Laboratory data

composition & method & static permittivity \\
\hline
SiO2 (α-quartz, clamped, constant strain, along a) & experiment & 4.4 \\
BaTiO3 (low frequency, tetragonal 4mm, in the basal plane) & experiment & 3600 \\
LiTaO3 (free (unclamped), 298 K) & experiment & 43 \\
KCl (Fm-3m, NaCl structure, 200 K) & experiment & 4.7 \\
AgBr (Fm-3m, NaCl type) & experiment & 12 \\
Bi0.7Dy0.2La0.1Fe0.9Sc0.1O3 (film, rhombohedral perovskite, at 10 kHz, polycrystalline sol-gel film) & experiment & 90 \\
PbZrO3 (along a, 298 K) & experiment & 80 \\
C (Fd-3m, film, diamond, CVD diamond coating, 45 MHz to 20 GHz) & experiment & 5.6 \\
SiO2 (amorphous, fused quartz, microwave substrate) & experiment & 3.8 \\
S (orthorhombic, at about 100 MHz, along c) & experiment & 4.6 \\
BeO (ceramic, at 300 MHz, 99% BeO, 2.9 g/cm3, 298 K) & experiment & 5.7 \\
ZnO (P63mc, wurtzite) & experiment & 8.1 \\